Laboratory data

composition & method & effective paramagnetic moment [μB] \\
\hline
Co0.5Mg0.5Al2O4 (Fd-3m, spinel, quenched from 1073 K, for Co) & experiment & 4.71 \\
Mn0.005Ag0.995 (spin-glass alloy, clusters may enhance moment, for Mn) & experiment & 4.2 \\
CeIr4B4 (P42/n, NdCo4B4 type, for Ce) & experiment & 2.51 \\
NpO2CO3(H2O) (for Np) & experiment & 2.29 \\
FeCl2 (for Fe) & experiment & 5.23 \\
(NH4)3VF6 (approximate value common to the series, for V, 298 K) & experiment & 2.8 \\
DyPtSn (Fe2P type, for Dy) & experiment & 10.77 \\
CrCl3 (for Cr, 290 to 690 K) & experiment & 3.83 \\
DySb (Fm-3m, NaCl type, for Dy) & experiment & 10.7 \\
NaUO3 (for U, 150 to 300 K) & experiment & 0.54 \\
CePt0.6Ni0.4Si2 (one approximate value quoted for all Ni fractions up to 0.4, for Ce) & experiment & 2.5 \\
(NH4)3FeF6 (for Fe) & experiment & 5.8 \\
K3Fe(CN)6 (low spin, for Fe, 300 K) & experiment & 2.4 \\
VTe (P63/mmc, NiAs type, for V) & experiment & 1.7 \\
VBr2 (P-3m1, CdI2 type, for V, 300 K) & experiment & 2.8 \\
Cr(NO3)3(H2O)9 (for Cr, 0.02 to 1.2 K) & experiment & 3.8 \\